Measured properties

When CdTe (F-43m, sphalerite, 80 K) is measured, the Debye temperature is 200 K. When Zr3RhH5.5 (amorphous, made by hydriding liquid-quenched amorphous Zr3Rh, calorimetric) is measured, the Debye temperature is 347 K. When Cr (moderate-temperature value) is measured, the Debye temperature is 460 K. Researchers measured KCl (Fm-3m, halite) and found that its Debye temperature is 220 K. When VSi2 (calorimetric) is measured, the Debye temperature is 665 K. Researchers measured Zr (from data near half the Debye temperature, calorimetric) and found that its Debye temperature is 240 K. Researchers measured SiC (3C) and found that its Debye temperature is 1200 K. Researchers measured Ti0.6899Nb0.3046Mn0.0055 (Im-3m, bcc, beta-annealed and quenched, calorimetric) and found that its Debye temperature is 226 K. Researchers measured Mg70Zn30 (amorphous) and found that its Debye temperature is 295 K. When As (rhombohedral) is measured, the Debye temperature is 285 K. Researchers measured Mg (limit as T approaches 0 K) and found that its Debye temperature is 400 K. When Mn (from specific heat at T near half the Debye temperature, calorimetric) is measured, the Debye temperature is 420 K. Researchers measured In80Sb20 (amorphous, film, vapour-quenched film, calorimetric) and found that its Debye temperature is 61 K. When Cr (Im-3m, bcc, elastic, 0 K) is measured, the Debye temperature is 591 K. Researchers measured BeO (elastic, 298 K) and found that its Debye temperature is 1280 K. When CaF2 is measured, the Debye temperature is 513 K.